formula	Debye temperature (experimental) [K]
Nd2Ce2O7 (ceramic, C-type rare earth structure, elastic)	360
Sb (Debye fit to heat capacity where Cv is about half the Dulong-Petit value, calorimetric)	200
Sr8Al10Si36 (clathrate type-I, resistivity)	300
Mo (low-temperature value)	450
KCl (from specific heat between half and 1.5 times theta, calorimetric)	230